SiC (ceramic, sintered SiC, 0% apparent porosity, 1473 K) was studied experimentally, and its thermal conductivity equals 35 W/(m K).
As measured, H2O (ice, 213 K) is found to have a thermal conductivity of 2.91 W/(m K).